[measured] KTaO3 (Pm-3m, cubic perovskite): unit cell = a = 3.988 Å
[measured] TiO2 (I4/m, hollandite TiO2(H)): unit cell = a = 10.161 Å, c = 2.97 Å
[measured] Al2O3 (δ, orthorhombic cell): unit cell = b = 12.75 Å
[measured] Ca5Si5.5O17H2(H2O)8 (1.4-nm tobermorite, pseudocell, true b is doubled): unit cell = b = 3.67 Å
[measured] TiO2 (P42/mnm, film, rutile, Ti film oxidized in air at 400 C): unit cell = a = 4.58 Å
[measured] AsSbS3 (getchellite): unit cell = a = 11.857 Å, b = 9.015 Å, c = 10.194 Å
[measured] KTiOAsO4: unit cell = a = 13.103 Å
[measured] K3BP2: unit cell = a = 9.362 Å, b = 8.894 Å, c = 9.013 Å
[measured] PtO2 (P63mc, powder, CdI2-type II, doubled c): unit cell = a = 3.1 Å, c = 8.32 Å
[measured] Nb3Si (Pm-3n, film, A15, vapour-deposited, poor stoichiometry and/or order): unit cell = a = 5.17 Å
[measured] OsAl2 (I4/mmm, MoSi2 type): unit cell = a = 3.162 Å, c = 8.302 Å
[measured] Fe2O(SO4)2(H2O)8 (hohmannite): unit cell = a = 9.148 Å, b = 10.922 Å, c = 7.183 Å